Experiments find that Mo0.5Nb0.5C (cubic, maximum of the MoC-NbC system, composition approximate) has a superconducting temperature of 12.5 K.

Experiment gives Tl0.55Pb0.45Sr2CaCu2O7 (ceramic, 1212, zero resistance) a superconducting temperature of 70 K.

Experiment gives Cr2Re3 a superconducting temperature of 2.5 K.

Experiment gives Bi2.2Sr1.8Ca1.05Cu1.8705Li0.2795O8 a superconducting temperature of 93 K.

Experiments find that Tc (crystalline bulk element, uncharged) has a superconducting temperature of 7.8 K.

Experiments find that DyBa2Cu4O8 (Dy124) has a superconducting temperature of 75.5 K.

Experiment gives La2.5Ba3.5Cu6O14 (onset, approximate) a superconducting temperature of 60 K.

Experiments find that Tl2Ba2CuO6 (Tl-2201, oxygen content 6+y) has a superconducting temperature of 90 K.

Experiments find that LuIr2 (Fd-3m, C15) has a superconducting temperature of 2.9 K.

Experiments find that Nb3Sn (Pm-3n, A15) has a superconducting temperature of 17.5 K.

Experiments find that Nb3Sn (Pm-3n, A15, approximate) has a superconducting temperature of 18 K.

Experiments find that LaO0.89F0.11FeAs (polycrystal, nominal F content) has a superconducting temperature of 26.8 K.

Experiment gives Be (amorphous, film, vapor-quenched film) a superconducting temperature of 8 K.

Experiment gives LaFeAsO0.64H0.36 (P4/nmm, ZrCuSiAs type) a superconducting temperature of 33 K.

Experiments find that ErRh4B4 (reentrant, superconductivity lost at 0.9 K) has a superconducting temperature of 8.7 K.

Experiment gives Bi2Sr2Ca2Cu3O10 (tetragonal) a superconducting temperature of 110 K.

Experiment gives PrO0.89F0.11FeAs a superconducting temperature of 45 K.

Experiment gives Pb2Sr2Y0.5Ca0.5Cu3O8 (resistive onset; oxygen content 8+y) a superconducting temperature of 80 K.

Experiments find that W3Ir2C (cubic) has a superconducting temperature of 2.1 K.

Experiment gives CeCu2Si2 (sample 2) a superconducting temperature of 0.47 K.

Experiments find that Sc5Ir4Si10 (P4/mbm, Sc5Co4Si10 type) has a superconducting temperature of 8.4 K.

Experiments find that Ta0.145Nb0.145Zr0.237Hf0.237Ti0.237 (Im-3m, bcc) has a superconducting temperature of 4.3 K.

Experiment gives La3Tl (Cu3Au type) a superconducting temperature of 8.95 K.

Experiment gives HgBa2Ca2Cu3O8 (maximum Tc, with excess oxygen x) a superconducting temperature of 135 K.

Experiment gives HgBa2Ca5Cu6O14 (P4/mmm, highest Tc, O14+delta) a superconducting temperature of 107 K.

Experiments find that TlMo6Se7.5 (Chevrel phase) has a superconducting temperature of 12.2 K.

Experiment gives Bi2Pb0.3Sr2Ca2Cu2.6Co0.4O10.0932 (ceramic, Bi-2223, orthorhombic, nominal composition, sample 69% Bi-2223 with Bi-2212, zero resistance not reached) a superconducting temperature of 108 K.

Experiments find that Cr22Hf11Nb34Sc11Ti11Zr11 (Im-3m) has a superconducting temperature of 5.6 K.

Experiment gives La1.83Sr0.17CuO4 a superconducting temperature of 38 K.

Experiments find that Hg (solid, isotopic mass 199.5 u) has a superconducting temperature of 4.185 K.

Experiment gives (Hg0.5Tl0.5)2Ba2Ca2Cu3O10 (2223, Ar annealed, overdoped, nominal oxygen content) a superconducting temperature of 90 K.

Experiment gives Zn a superconducting temperature of 0.85 K.